Reported measurements

composition	longitudinal speed of sound (lab-measured) [km/s]
ZnSe (298 K)	4.27
NaCl (cubic, along [110], 298 K)	4.5
Si (cubic)	9
Fe2O3 (R-3c, polycrystal, hematite, 298 K)	7.901
Si	8.47
MgSiO3 (orthorhombic perovskite, isotropic aggregate, Hill average from single-crystal moduli, 298 K)	10.94
CaWO4 (tetragonal, Hill average of measured adiabatic single-crystal elastic constants, 293 K)	4.697
MgO (along [100], 293 K)	8.94
Mg2SiO4 (Fd-3m, ringwoodite (γ), isotropic aggregate average)	9.79
Mg0.85Fe0.15SiO3 (orthopyroxene, along [100])	8.303
Pr	2.7
CaF2 (along [100], 293 K)	7.19
CaF2 (fluorite, along [110], 293 K)	6.68
CaCO3 (calcite)	6.6395
SiO2 (amorphous, fused quartz)	5.96
PbMoO4 (along [001], 298 K)	3.66